The bandgap is 1.2 eV for diantimony triselenide (Sb2Se3), 1.68 eV for HgSb4S8, 1.28 eV for antimony telluride iodide (SbTeI), 0.88 eV for RbSb, 1.8 eV for Tl3SbS3 and 0 eV for SbSn.